Q: What unit cell has been measured for Bi2.54Li0.38Nb2O9?
A: a = 24.84 Å, b = 5.449 Å, c = 5.45 Å.

Q: What unit cell has been measured for Pt2Ge3 (Pt2Ge3 type)?
A: a = 16.43 Å, b = 3.378 Å, c = 6.221 Å.